Laboratory data

## Na0.804WO3 (along [100], 570 K)
Measured results
thermal conductivity: 0.19 W/(cm K)

## Si (p-type, 4.0e15 cm-3 B, peak value, 27 K)
Measured results
thermal conductivity: 33 W/(cm K)

## Au (fcc)
Measured results
thermal conductivity: 3.1 W/(cm K)

## B4C (ceramic, hot-pressed, density 2.5 g/cm3, 618.2 K)
Measured results
thermal conductivity: 0.21 W/(cm K)

## Y3Al5O12 (garnet, Nd-doped, 100 K)
Measured results
thermal conductivity: 0.58 W/(cm K)

## CaSnO3 (specimen density 5.08 g/cm3, 0.57% water absorption, second run, 406.8 K)
Measured results
thermal conductivity: 0.029 W/(cm K)

## Cr2O3 (solid near melting point)
Measured results
thermal conductivity: 0.04 W/(cm K)

## ZrSiO4 (ceramic, zircon, 1273 K)
Measured results
thermal conductivity: 0.035 W/(cm K)

## Al (300 K)
Measured results
thermal conductivity: 2.4 W/(cm K)

## B4C (ceramic, hot-pressed, density 2.5 g/cm3, 1073.2 K)
Measured results
thermal conductivity: 0.14 W/(cm K)

## Na (Im-3m, bcc, 298 K)
Measured results
thermal conductivity: 1.3 W/(cm K)

## CaF2 (309 K)
Measured results
thermal conductivity: 0.096 W/(cm K)

## Be (polycrystal, 373.2 K)
Measured results
thermal conductivity: 1.7 W/(cm K)

## Al2O3 (α (ruby), doped with 0.05 wt% Cr3+, 298 K)
Measured results
thermal conductivity: 0.38 W/(cm K)

## SiC (6H, along a, 298 K)
Measured results
thermal conductivity: 4.9 W/(cm K)

## Ru (P63/mmc, hcp, 273 to 373 K)
Measured results
thermal conductivity: 1 W/(cm K)